Measured properties

- Ba (enthalpy of atomization at 298 K, 298 K): cohesive energy (experimental) 42 kcal/mol
- Pb: cohesive energy (experimental) 46.78 kcal/mol
- Ge (heat of atomization at 298 K, 298 K): cohesive energy (experimental) 90 kcal/mol
- Pt (sublimation energy): cohesive energy (experimental) 127 kcal/mol
- Nd (enthalpy of sublimation at 25 C, 298 K): cohesive energy (experimental) 77.3 kcal/mol
- K (0 K): cohesive energy (experimental) 22.6 kcal/mol
- Np (enthalpy of atomization at 300 K, 300 K): cohesive energy (experimental) 113 kcal/mol
- Ca (sublimation heat at 0 K, 0 K): cohesive energy (experimental) 42 kcal/mol